| composition | core-level binding energy [eV], experimental |
|---|---|
| Na (2s, relative to Fermi level, for Na) | 63.5 |
| Tl (O4 (5d3/2), for Tl) | 16 |
| Ga (3p1/2, for Ga) | 107 |
| Ni (polycrystal, 2p3/2, relative to Fermi level, for Ni) | 852.8 |
| TiO2 (I41/amd, powder, anatase, 2p3/2, co-doped with 1.66 at% Mo and 2.56 at% C, for Ti) | 458.6 |
| MnBi4Te7 (4f7/2, for Bi) | 157.71 |
| ZnBr2 (2p3/2, for Zn) | 1023.1 |
| U (5d3/2, for U) | 102.8 |
| Cr(OH)3 (2p, for Cr) | 577.3 |
| Ga (3d, for Ga) | 18.34 |
| LaFeO3 (powder, 2p1/2, discharged electrode, for Fe) | 724.1 |
| Si (2p, for Si) | 99.3 |
| (In0.42Ga0.58)2O3 (film, 3d5/2, for In) | 444.4 |
| HfO2 (4f, ionization energy from vacuum level, lower-energy peak, for Hf) | 25 |
| Bi2MoO6 (powder, Mo 3d3/2, for Mo) | 235.5 |
| Pd (3p1/2, for Pd) | 559.9 |